Measured properties

According to lab measurements, GaAs (P-doped 2e19 cm-3, semi-insulating, LEC) has an electron mobility of 3600 cm²/(V s).